Reported measurements

Si (heat of atomization) by measurement -> cohesive energy 107.4 kcal/mol
Li (heat of sublimation at 0 K, 0 K) by measurement -> cohesive energy 35.96 kcal/mol
K (standard enthalpy of formation of gaseous atoms) by measurement -> cohesive energy 21.3 kcal/mol
Dy (heat of sublimation at 298 K, 298 K) by measurement -> cohesive energy 71.2 kcal/mol
K (standard enthalpy of atomization at 298 K, 298 K) by measurement -> cohesive energy 21.51 kcal/mol
Be (heat of sublimation, 298 K) by measurement -> cohesive energy 76.6 kcal/mol
FeCl3 (298 K) by measurement -> cohesive energy 277 kcal/mol
BeCl2 (298 K) by measurement -> cohesive energy 245.4 kcal/mol
HgS by measurement -> cohesive energy 95 kcal/mol
Ni (sublimation heat at 0 K with zero-point energy added, 0 K) by measurement -> cohesive energy 98.57 kcal/mol
Zr (α, hexagonal, enthalpy of formation of gaseous atoms at 0 K, 0 K) by measurement -> cohesive energy 145.19 kcal/mol
S (heat of sublimation) by measurement -> cohesive energy 66 kcal/mol
Rh (sublimation enthalpy at 298 K, 298 K) by measurement -> cohesive energy 138 kcal/mol
Ta (sublimation enthalpy at 298 K, 298 K) by measurement -> cohesive energy 200 kcal/mol
Li (enthalpy of atomization at 300 K, 300 K) by measurement -> cohesive energy 38 kcal/mol
Tl (enthalpy of atomization at 300 K, 300 K) by measurement -> cohesive energy 43 kcal/mol
K (sublimation enthalpy at 298 K, 298 K) by measurement -> cohesive energy 21.5 kcal/mol
Pu (enthalpy of atomization at 298 K, 298 K) by measurement -> cohesive energy 87.1 kcal/mol
SiC by measurement -> cohesive energy 283 kcal/mol
As (enthalpy of formation of gaseous atoms, 298 K) by measurement -> cohesive energy 72.3 kcal/mol
Zn (atomisation enthalpy at 300 K, 300 K) by measurement -> cohesive energy 31 kcal/mol
Bi (enthalpy of atomisation at 298 K, 298 K) by measurement -> cohesive energy 50.1 kcal/mol
Fe (enthalpy of formation of gaseous atoms, 298 K) by measurement -> cohesive energy 99.5 kcal/mol
Ca (heat of sublimation to free atoms, 298 K) by measurement -> cohesive energy 45.9 kcal/mol